| compound | melting point [°C], measured |
|---|---|
| Li2CO3 | 717 |
| GeHCl3 | -71.1 |
| GeBi4Te7 (incongruent) | 564 |
| Al (Fm-3m, fcc, 99.5% purity) | 658 |
| Fe17Pr2 (incongruent) | 1108 |
| Ag3PO4 (cubic) | 849 |
| MgSiO3 (clinoenstatite, incongruent) | 1557 |
| SrAl2O4 | 2020 |
| W2C (hexagonal) | 2800 |
| AlSb (zinc blende) | 1065 |
| CsNO3 | 414 |
| ReSi2 (approximate) | 1927 |